Ni (polycrystal, cold-drawn) was studied experimentally, and its Poisson's ratio equals 0.3.
Co (annealed) was studied experimentally, and its Poisson's ratio equals 0.34.
Y (hcp) was studied experimentally, and its Poisson's ratio equals 0.246.
Ba6Yb2Al4O15 (ceramic, about 95% dense ceramic, 298 K) was studied experimentally, and its Poisson's ratio equals 0.216.
AuSn (P63/mmc, δ, bulk specimen) was studied experimentally, and its Poisson's ratio equals 0.3.
As measured, CdS (polycrystal, hexagonal, 293 K) is found to have a Poisson's ratio of 0.38.
As measured, Ca(OH)2 is found to have a Poisson's ratio of 0.305.
As measured, BaTiO3 (polycrystal, tetragonal, isotropic average from single-crystal data, 293 K) is found to have a Poisson's ratio of 0.332.
As measured, Zn (293 K) is found to have a Poisson's ratio of 0.3.
W0.752Re0.248 (polycrystal, bcc) was studied experimentally, and its Poisson's ratio equals 0.3.
Pt ((111) face, in-plane ratio of (111) plane, from elastic compliances) was studied experimentally, and its Poisson's ratio equals 0.45.
SiO2 (α-quartz) was studied experimentally, and its Poisson's ratio equals 0.08.
Al2O3 (R-3c, ceramic, corundum, 99.9% alumina) was studied experimentally, and its Poisson's ratio equals 0.26.
As measured, Mg2Al4Si5O18 (ceramic, cordierite, bulk density 2.3 g/cm3, 0-1% water absorption) is found to have a Poisson's ratio of 0.21.
As measured, ZnS (polycrystal, CVD) is found to have a Poisson's ratio of 0.27.
As measured, Au is found to have a Poisson's ratio of 0.424.